Laboratory data

According to lab measurements, KCl (for I, 770 to 920 K) has a diffusion prefactor D0 of 50 cm²/s.